Reported measurements

| compound | defect level above the valence band [eV], experimental |
|---|---|
| GaAs (film, hole trap attributed to dislocations, near embedded InAs quantum dot layer, Be-doped p-type, for dislocation) | 0.34 |